Sr₄Sc₂O₆Ni₂P₂
Bandgap: 0 eV

ScBr₃
Bandgap: 3.5 eV